Laboratory data

## Pu (polycrystal, γ, for Pu, 484 to 564 K)
Lab-measured results
activation energy of diffusion: 28.3 kcal/mol

## Ru0.05W0.95 (α, interdiffusion, from highest temperatures, for Ru, 1573 to 2298 K)
Lab-measured results
activation energy of diffusion: 93.5 kcal/mol